formula	saturation moment per atom (measured) [μB]
Ti0.98Fe0.02O2 (film, dilute magnetic oxide film, printed per 3d dopant ion)	0.016
Ho3Fe5O12 (Ia-3d, garnet, saturation moment at 0 K, 0 K)	0.76
GdAl1.9Ni0.1	2.4
MgFe2O4 (Fd-3m, spinel, rapidly quenched, partly disordered cations)	0.32
Mn0.5Fe2.5O4 (Fd-3m, spinel)	0.64
Gd (hcp)	7.6
Fe (derived from saturation magnetisation)	2.2
MnCr2S3.75Se0.25 (Fd-3m, spinel, extrapolated to zero field, 1.5 K)	0.36